Experimental results

- Si (interstitial oxygen, normal diffusion; combined internal friction, stress-induced dichroism and diffused profiles, for O): activation energy of diffusion (measured) 2.5 eV
- CdO (at 1 atm O2, for O, 903 to 1128 K): activation energy of diffusion (measured) 4 eV
- ZnO (ceramic, for Zn, 1173 to 1623 K): activation energy of diffusion (measured) 3.2 eV
- InAs (for Au): activation energy of diffusion (measured) 0.7 eV
- TiO2 (P42/mnm, rutile, for Ti, 1173 to 1573 K): activation energy of diffusion (measured) 2.7 eV
- InAs (for P, 923 to 1173 K): activation energy of diffusion (measured) 2.7 eV
- Fe (for Au, 1055 to 1174 K): activation energy of diffusion (measured) 2.7 eV
- Si0.75Ge0.25 (for Si, 1143 to 1498 K): activation energy of diffusion (measured) 4.8 eV
- ZnS (Zn pressure 1 atm, for Zn, 1213 to 1303 K): activation energy of diffusion (measured) 3.2 eV
- SiO2 (amorphous, for Au): activation energy of diffusion (measured) 0.8 eV
- Kr (solid, for Kr, 100 K): activation energy of diffusion (measured) 0.21 eV
- Ta (for Mo): activation energy of diffusion (measured) 3.5 eV
- Fe (α, 0.1 at% N, for N, 283 to 873 K): activation energy of diffusion (measured) 0.81 eV
- W (3He, interstitial diffusion, for He, 90 to 110 K): activation energy of diffusion (measured) 0.28 eV
- Cu2O (self-diffusion, at fixed oxygen pressure, for O): activation energy of diffusion (measured) 1.5 eV
- Si (diamond, self-diffusion, for Si): activation energy of diffusion (measured) 4.7 eV
- Ni0.5Zr0.5 (amorphous, below glass transition, for Ni): activation energy of diffusion (measured) 1.3 eV
- Fe0.745Al0.255 (Pm-3m, B2, for Al): activation energy of diffusion (measured) 2.5 eV
- NaCl (CdCl2-doped, D proportional to Cd fraction, for Cd, 623 to 773 K): activation energy of diffusion (measured) 0.64 eV
- TiO2 (P42/mnm, rutile, for Pb, 973 to 1373 K): activation energy of diffusion (measured) 2.6 eV
- ZnAl2O4 (for Zn): activation energy of diffusion (measured) 3.4 eV
- Ti0.92Mn0.08 (β, for Mn, 1103 to 1463 K): activation energy of diffusion (measured) 1.5 eV
- Ti (P63/mmc, hcp, for C): activation energy of diffusion (measured) 1.9 eV
- CdS (interdiffusion, Se fraction up to 0.01, saturated S2 pressure, for Se, 923 to 1273 K): activation energy of diffusion (measured) 1.5 eV